Experiment gives Zn a transverse speed of sound of 2.35 km/s.

Experiment gives Mg3Si2O5(OH)4 (serpentine) a transverse speed of sound of 3.74 km/s.

Experiment gives B4C (ceramic, hot-pressed, 97% purity, about 99% dense, unstressed, 298 K) a transverse speed of sound of 8.74 km/s.

Experiment gives CaCO3 (calcite, mean value for mineral) a transverse speed of sound of 3.39 km/s.

Experiment gives V a transverse speed of sound of 2.8 km/s.

Experiments find that Sm0.7Yb0.3FeO3 (10 MHz shear wave, propagation along c, along c, 298 K) has a transverse speed of sound of 3.24 km/s.

Experiments find that GaAs (along [100], 293 K) has a transverse speed of sound of 3.34 km/s.

Experiments find that C (Fd-3m, diamond) has a transverse speed of sound of 12.8 km/s.

Experiment gives Na0.65WO3 (cubic, Hill average from measured single-crystal constants, 431 K) a transverse speed of sound of 3.364 km/s.

Experiments find that CaMg(CO3)2 (dolomite) has a transverse speed of sound of 4.293 km/s.

Experiment gives Si (approximate, anisotropic) a transverse speed of sound of 5.84 km/s.

Experiment gives SrF2 (Fm-3m, fluorite, Hill average of single-crystal constants, 298 K) a transverse speed of sound of 2.857 km/s.

Experiments find that LiIO3 (hexagonal, along c, 293 K) has a transverse speed of sound of 1.99 km/s.

Experiment gives Fe2.28Mg0.63Ca0.09Al2Si3O12 (Ia-3d, polycrystal, garnet, Hill average from single-crystal data) a transverse speed of sound of 4.76 km/s.

Experiments find that LiBr (Fm-3m, rock salt, Hill average of single-crystal elastic constants, 300 K) has a transverse speed of sound of 2.059 km/s.

Experiment gives Al (298 K) a transverse speed of sound of 3.04 km/s.

Experiment gives CaTiO3 (polycrystal, orthorhombic) a transverse speed of sound of 5.07 km/s.

Experiment gives SiC (ceramic, armour-grade tile, density 3.152 g/cm3) a transverse speed of sound of 7.54 km/s.

Experiments find that B4C (ceramic) has a transverse speed of sound of 8.87 km/s.

Experiments find that SiO2 (α-quartz, Y-cut, along [010]) has a transverse speed of sound of 3.92 km/s.

Experiments find that Mg2SiO4 (forsterite, displacement along [010], along [101]) has a transverse speed of sound of 4.784 km/s.

Experiments find that PbCl2 (orthorhombic, isotropic Hill average from single-crystal elastic constants, 298 K) has a transverse speed of sound of 1.323 km/s.

Experiments find that GaP (F-43m, zincblende, along [111]) has a transverse speed of sound of 3.46 km/s.

Experiment gives SiC (ceramic, pressureless sintered Enhanced Hexoloy, residual porosity, density 3.156 g/cm3) a transverse speed of sound of 7.64 km/s.

Experiment gives SiO2 (quartz, average for zero-porosity isotropic aggregate) a transverse speed of sound of 4.09 km/s.

Experiments find that ZnS (sphalerite) has a transverse speed of sound of 2.56 km/s.

Experiments find that CaSO4 (anhydrite, isotropic polycrystalline average) has a transverse speed of sound of 3.13 km/s.

Experiments find that TlBr (cubic, along [111], 298 K) has a transverse speed of sound of 1.16 km/s.

Experiment gives Be4B (ceramic, contains BeO and BeB2 impurities and some porosity) a transverse speed of sound of 8.38 km/s.

Experiment gives WC a transverse speed of sound of 4.18 km/s.

Experiments find that CaMgSi2O6 (diopside) has a transverse speed of sound of 4.44 km/s.

Experiments find that MgAl2O4 (Fd-3m, spinel) has a transverse speed of sound of 5.65 km/s.